Researchers measured Cd (P63/mmc, A3, heat of sublimation at 298 K, 298 K) and found that its cohesive energy is 26.72 kcal/mol.
When Pt (Fm-3m, ccp, enthalpy of atomization, 298 K) is measured, the cohesive energy is 135.2 kcal/mol.
When B2O3 (0 K) is measured, the cohesive energy is 748.81 kcal/mol.
Researchers measured Yb (Fm-3m, fcc, heat of sublimation) and found that its cohesive energy is 38.2 kcal/mol.
When B (enthalpy of atomisation at 298.15 K, 298.15 K) is measured, the cohesive energy is 135.22 kcal/mol.
Researchers measured Tl (heat of vaporization to atoms) and found that its cohesive energy is 43.3 kcal/mol.
Researchers measured S (heat of atomization at 300 K or melting point, whichever lower) and found that its cohesive energy is 66 kcal/mol.
When Dy (sublimation enthalpy at 25 C, 298 K) is measured, the cohesive energy is 71.4 kcal/mol.
When Be (heat of sublimation at 25 C, 298 K) is measured, the cohesive energy is 80 kcal/mol.
When W (Im-3m, bcc, enthalpy of atomization, 298 K) is measured, the cohesive energy is 201.8 kcal/mol.
When Tb (hcp, heat of sublimation at 25 C, 298 K) is measured, the cohesive energy is 92.9 kcal/mol.
When Ru (heat of atomization, 300 K) is measured, the cohesive energy is 155 kcal/mol.